In the laboratory, FeS2 (Pnnm, polycrystal, at 1000 nm, marcasite, mean over grains, unpolarised, in air) shows a reflectance of 44.6 %.

In the laboratory, Fe3O4 (at 650 nm, magnetite, natural mineral) shows a reflectance of 20 %.

According to lab measurements, FeO(OH) (Pnma, at 546 nm, goethite, R2, higher reflectance of anisotropic section, in air) has a reflectance of 17.5 %.

According to lab measurements, Ni11As8 (P41212, at 700 nm, maucherite, R1, lower reflectance of anisotropic section) has a reflectance of 57 %.

According to lab measurements, PdBi (at 580 nm, sobolevskite, R2, higher reflectance of anisotropic grain) has a reflectance of 61 %.

According to lab measurements, Ag5SbS4 (Cmc21, at 640 nm, stephanite, R1, lower polarised reflectance) has a reflectance of 26 %.

In the laboratory, Pd (Fm-3m, at 540 nm, natural mineral grain) shows a reflectance of 67.8 %.

According to lab measurements, PbO (litharge, rounded value) has a reflectance of 20 %.

According to lab measurements, NiAs (P63/mmc, at 546 nm, nickeline, in air, natural mineral, along c) has a reflectance of 46.1 %.

According to lab measurements, Cu (at 200 nm) has a reflectance of 32 %.

In the laboratory, CuO (tenorite, white light (3050 K source), relative to pyrite 54.5%, mean over orientations, 298 K) shows a reflectance of 23.4 %.

According to lab measurements, AgFe2S3 (Cmce, at 580 nm, sternbergite, R2, higher reflectance of anisotropic section) has a reflectance of 37.9 %.

According to lab measurements, CoFe (wairauite, green light) has a reflectance of 54 %.

According to lab measurements, Bi (R-3m, at 580 nm, R2, higher of two polarisations) has a reflectance of 66.2 %.

In the laboratory, Sb2AsS2 (at 440 nm, pääkkönenite, R2, polished section, higher of two polarisations) shows a reflectance of 52.1 %.

According to lab measurements, SnO2 (cassiterite, visible light, along c) has a reflectance of 13 %.